Measured properties

| formula | density [g/cm³], experimental |
|---|---|
| Ca3N2 (Ia-3, cubic D5_3) | 2.54 |
| Be3Al2Si6O18 (P6/mcc, beryl, emerald variety, natural gem, from specific gravity) | 2.71 |
| LaB4 | 5.44 |
| NaCa3(CO3)2F3(H2O) (P32, sheldrickite) | 2.86 |
| MgKSO4Cl(H2O)3 (kainite) | 2.12 |
| As (crystalline form) | 5.73 |
| Ca3(VO4)2 (R3c, X-ray density) | 3.177 |
| Ga(NH4)(SO4)2(H2O)12 (cubic) | 1.777 |
| AlN (listed as bulk density) | 3.26 |
| Ag2Se (high-naumannite, cubic, 443 K) | 7.862 |
| Y2Al | 4.344 |
| Mg (initial density of shock-test sample) | 1.74 |
| Rb1.72Li0.3Al10.66O17 (β''-Al2O3) | 3.766 |
| CdTe (F-43m, powder, ZnS type (cubic), 301 K) | 5.858 |
| UB2 (P6/mmm, hexagonal) | 12.7 |
| C (graphite, pyrolytic, under 1% porosity, 298 K) | 2.2 |
| P (A17, 293 K) | 2.69 |
| Sb2S3 (from specific gravity, 293 K) | 4.6 |
| Sr3Sn2S7 (orthorhombic, calculated from X-ray cell) | 4.31 |
| SnO2 (cassiterite) | 6.95 |
| CuFeO2 (delafossite) | 5.41 |
| Ce (HCP) | 6.6893 |
| MnCO3 (rhodochrosite) | 3.67 |
| Ca1.55Gd0.45MnO4 (orthorhombic, calculated from lattice constants) | 4.97 |
| MgSiO3 (orthorhombic, X-ray density, 298 K) | 3.198 |
| MoC (η, hexagonal L'3) | 9.15 |
| NaCl (Fm-3m, halite, 298 K) | 2.163 |
| Se (amorphous, approximate) | 4.3 |
| LaF3 (doped with 10 mol% Ce) | 5.89 |
| P4S10 (triclinic, 290 K) | 2.09 |
| RbAl(SO4)2(H2O)12 | 1.884 |
| Ca12(Co4B4)11 (polycrystal, Gd1+xFe4B4 type, X-ray density, incommensurate Ca1+xCo4B4) | 5.68 |